Reported measurements

Researchers measured Gd2O3 (cubic, 293 K) and found that its Poisson's ratio is 0.276.

Researchers measured Pb (fcc, commercial purity) and found that its Poisson's ratio is 0.44.

Researchers measured Ni and found that its Poisson's ratio is 0.272.

When Al2O3 (alumina, 298 K) is measured, the Poisson's ratio is 0.22.